{"formula": "TmNi2B2C (in the basal plane, 200 to 300 K)", "source": "experimental", "Curie-Weiss temperature [K]": -36}
{"formula": "RbCuCl3 (Pbcn, β, in the basal plane)", "source": "experimental", "Curie-Weiss temperature [K]": 0}